Experimental results

## Mg5(CO3)4(OH)2(H2O)4 (hydromagnesite)
Experimental results
unit cell: a = 10.11 Å, b = 8.94 Å, c = 8.38 Å

## TaBr4 (orthorhombic)
Experimental results
unit cell: b = 12.38 Å

## Ca3Cu2O4Cl2 (I4/mmm, powder)
Experimental results
unit cell: a = 3.861 Å

## NiF2 (P42/mnm, rutile)
Experimental results
unit cell: a = 4.65 Å, c = 3.083 Å